Researchers measured CuHoPbSe3 (orthorhombic) and found that its unit cell is a = 10.528 Å.
Researchers measured Al2O3 (hexagonal, 298 K) and found that its unit cell is a = 4.748 Å, c = 12.97 Å.
Researchers measured CO (P213, CO type) and found that its unit cell is a = 5.63 Å.
Researchers measured NaBaBi2(PO4)3 (I-43d, powder, eulytite, doped with 0.05 Sm3+ on Bi site) and found that its unit cell is a = 10.241 Å.
When LuNi2.8Ga2.2 (P6/mmm, HoNi2.6Ga2.4 type) is measured, the unit cell is a = 8.75 Å, c = 4.06 Å.
When NdNi2Sn2 (I4/mmm, CeAl2Ga2 type) is measured, the unit cell is a = 4.411 Å, c = 10.12 Å.
When Mg3Cr2(SiO4)3 (Ia-3d, knorringite) is measured, the unit cell is a = 11.622 Å.
Researchers measured InPS4 (tetragonal) and found that its unit cell is a = 5.59 Å.
Researchers measured YOF (β, cubic fluorite-like) and found that its unit cell is a = 5.363 Å.
Researchers measured YBa2Cu3O7 and found that its unit cell is a = 3.823 Å, b = 3.885 Å, c = 11.7 Å.
Researchers measured BaCr3Fe9O19 (P63/mmc, ceramic, M-type hexagonal) and found that its unit cell is a = 5.846 Å, c = 22.911 Å.
Researchers measured PbFe3(PO4)(SO4)(OH)6 (corkite) and found that its unit cell is a = 7.306 Å.
When K2Na4Eu2(Si8O19)2(H2O)10 (AV-9) is measured, the unit cell is a = 23.973 Å, b = 14.04 Å, c = 6.567 Å.
Researchers measured RbHSO4 (non-polar phase above Curie point) and found that its unit cell is a = 14.36 Å, b = 4.62 Å, c = 14.81 Å.
When CrN (Fm-3m, NaCl type) is measured, the unit cell is a = 4.14 Å.
When KNa3Mg4Si12O30 (P6/mcc, eifelite, natural crystal, partly Mg-substituted) is measured, the unit cell is c = 14.223 Å.
Researchers measured ScMnO3 (P63cm, hexagonal, LuMnO3 type) and found that its unit cell is c = 11.179 Å.
When Ca4Al6O12(SO4) (I-43m, ye'elimite cubic) is measured, the unit cell is a = 9.205 Å.
Researchers measured Al2(UO2)(PO4)2(OH)2(H2O)8 (furongite, triclinic) and found that its unit cell is a = 19.271 Å, b = 14.173 Å, c = 12.136 Å.
When Mg0.3125Al0.625Mn2.0625O4 (spinel) is measured, the unit cell is a = 8.34 Å.
Researchers measured Ru11B8 (Ru11B8 type) and found that its unit cell is a = 11.609 Å, b = 11.342 Å, c = 2.836 Å.
Researchers measured AlLi3N2 (Ia-3) and found that its unit cell is a = 9.48 Å.
Researchers measured YbVO4 (I41/amd, zircon) and found that its unit cell is a = 7.043 Å, c = 6.248 Å.
Researchers measured PrAg2In (Fm-3m, Cu2MnAl type) and found that its unit cell is a = 7.075 Å.
When K2PtCl4 (H1_5 type) is measured, the unit cell is a = 7 Å, c = 4.14 Å.
Researchers measured TaSe2 (P-3m1, 1T) and found that its unit cell is a = 3.477 Å, c = 6.272 Å.
Researchers measured USi (orthorhombic) and found that its unit cell is a = 5.66 Å, b = 7.67 Å, c = 3.91 Å.
Researchers measured La0.5Ca0.5Mn0.85Cu0.15O3 (powder, orthorhombic perovskite, nominal composition, 298 K) and found that its unit cell is a = 5.419 Å, b = 7.664 Å, c = 5.421 Å.
Researchers measured KMn0.9Co0.1F3 (tetragonal, pseudocubic perovskite subcell, 162.9 K) and found that its unit cell is a = 4.173 Å, c = 4.181 Å.
Researchers measured Pb0.752Bi0.248 (P63/mmc, epsilon, hcp (A3)) and found that its unit cell is a = 3.48 Å, c = 5.78 Å.
When SiO2 (silicalite-1 (MFI), monoclinic, calcined, unique axis a, alpha 90.5 deg, 293 K) is measured, the unit cell is a = 20.107 Å, b = 19.879 Å, c = 13.369 Å.
When NiS (millerite) is measured, the unit cell is a = 9.62 Å, c = 3.16 Å.